Values from experiment

| compound | unit cell, measured |
|---|---|
| Ce0.4Nd0.6Al2 | a = 8.03 Å |
| Mo2FeB2 (tetragonal) | a = 5.782 Å |
| Ba2In2Si3O10S (orthorhombic) | a = 23.06 Å, b = 5.295 Å, c = 8.779 Å |
| Bi2Sr1.5Ca1.5Cu2O8.22 (orthorhombic) | b = 5.404 Å |
| Ga2O3 (β (monoclinic)) | a = 12.23 Å, b = 3.04 Å, c = 5.8 Å |
| PbTe (doped with 0.7 at.% Tl) | a = 6.471 Å |
| NaTaO3 (orthorhombic perovskite type) | a = 3.885 Å, b = 5.478 Å, c = 5.524 Å |
| YbH2 (PbCl2 type) | a = 5.905 Å, b = 3.561 Å, c = 6.79 Å |
| AuBe5 (cF24) | a = 6.7 Å |
| TiCu3 (TiCu3 type, orthorhombic) | a = 5.166 Å |
| AuBa2Ca2Cu3O9 | a = 3.812 Å, b = 3.856 Å, c = 15.443 Å |
| KB5O8 (β) | b = 11.702 Å |
| C (R-3m, graphite, rhombohedral, hexagonal axes) | a = 2.456 Å, c = 10.044 Å |
| Li2HgSnSe4 | a = 14.455 Å, b = 8.377 Å, c = 6.821 Å |
| Na4BeAlSi4O12Cl (I-4, tugtupite) | a = 8.583 Å, c = 8.817 Å |
| Be17Zr2 (R-3m, Nb2Be17 type) | a = 7.538 Å, c = 11.015 Å |
| KBaFe2(PO4)3 (P213, powder, langbeinite type, 4.2 K) | a = 9.873 Å |
| TiBe2 (cubic) | a = 6.448 Å |
| ThB12 (Fm-3m, powder, UB12 type, prepared at 65 kbar) | a = 7.612 Å |
| Cu0.945Co0.055 (Fm-3m, A1 (fcc), solubility limit) | a = 3.61 Å |
| Ba5Nb4O15 (P-3m1, 5H) | a = 5.788 Å, c = 11.778 Å |
| SnSe (Fm-3m, NaCl type, 298 K) | a = 5.99 Å |
| SrBe2(PO4)2 (strontiohurlbutite) | a = 8 Å, b = 8.986 Å, c = 8.418 Å |
| SrTiO3 | a = 3.91 Å |